Measured properties

When Pr0.8Ca0.2VO3 (low temperature, for V) is measured, the ordered moment is 0.85 μB.
When Fe3Al (site D, for Fe, 0 K) is measured, the ordered moment is 2.18 μB.
When UN (Fm-3m, NaCl type, extrapolated to 0 K, for U) is measured, the ordered moment is 0.75 μB.
When Y2Fe14B (16k1 site, for Fe, 4.2 K) is measured, the ordered moment is 2.25 μB.
Researchers measured MnFe2O4 (Fd-3m, spinel, octahedral B-site average, about 90% Fe, rest Mn, for Fe, 300 K) and found that its ordered moment is 3.78 μB.
When FeGe (C2/m, monoclinic (CoGe type), 2a site, average over incommensurate modulation, for Fe, 20 K) is measured, the ordered moment is 0.98 μB.
When MnO (for Mn) is measured, the ordered moment is 4.79 μB.
When FeRh (Pm-3m, B2, ferromagnetic state above the antiferromagnetic-ferromagnetic transition, for Rh) is measured, the ordered moment is 1 μB.
When NpS (for Np) is measured, the ordered moment is 0.9 μB.
When Tb3Fe5O12 (garnet, site C'1, for Tb, 160 K) is measured, the ordered moment is 2.31 μB.
Researchers measured CePt3Si (P4mm, tetragonal P4mm, CePt3B type, approximate, for Ce) and found that its ordered moment is 0.16 μB.
Researchers measured DyBa2Cu3O6.1 (powder, for Dy, along c, 0.01 K) and found that its ordered moment is 5.4 μB.
Researchers measured CsCrI3 (Pbcn, β, for Cr, 1.2 K) and found that its ordered moment is 3.16 μB.
Researchers measured CeVO3 (distorted perovskite, for V, 4.2 K) and found that its ordered moment is 1.2 μB.
Researchers measured TbCo4B (1a site, for Tb, 2 K) and found that its ordered moment is 8 μB.
Researchers measured UN (NaCl type, for U) and found that its ordered moment is 0.75 μB.
Researchers measured NaMnF4 (powder, for Mn, 4 K) and found that its ordered moment is 3.52 μB.
When Nd3Co11B4 (P6/mmm, 3g site, uncertainty 0.2, for Co, 2 K) is measured, the ordered moment is 0.2 μB.
When Er0.6Dy0.4 (basal-plane component, average per rare-earth atom, in the basal plane, 4.2 K) is measured, the ordered moment is 8.6 μB.
Researchers measured NiCl2 (R-3m, CdCl2 type, for Ni) and found that its ordered moment is 2.11 μB.
Researchers measured CaMn2O4 (Pbcm, orthorhombic, for Mn, 4.2 K) and found that its ordered moment is 3.6 μB.
Researchers measured Y2Fe12.13Si1.87B (P42/mnm, 8j1 site, for Fe, 8 K) and found that its ordered moment is 2.2 μB.
When NpS (Fm-3m, for Np, 4.2 K) is measured, the ordered moment is 0.9 μB.
Researchers measured MnSb (antiparallel to Mn moment, ferromagnetic state, for Sb) and found that its ordered moment is 0.3 μB.
Researchers measured Pd3Fe (ordered alloy, for Fe) and found that its ordered moment is 2.86 μB.
When CuO (monoclinic, for Cu) is measured, the ordered moment is 0.6 μB.
Researchers measured Ce3Co11B4 (P6/mmm, 2c site, for Co, 20 K) and found that its ordered moment is 1.4 μB.
When MnSn2 (I4/mcm, tetragonal, for Mn, 4.2 K) is measured, the ordered moment is 2.33 μB.
Researchers measured Mn1.97Cr0.03Sb (tetragonal, Mn II site, for Mn) and found that its ordered moment is 2.8 μB.
Researchers measured Cr (Im-3m, bcc, antiferromagnetic, approximate, for Cr) and found that its ordered moment is 0.6 μB.
Researchers measured RbFeS2 (C2/c, moment slightly tilted from chain axis, for Fe) and found that its ordered moment is 1.83 μB.
When CoAl2O4 (Fd-3m, spinel, collinear, along [001], for Co) is measured, the ordered moment is 1.9 μB.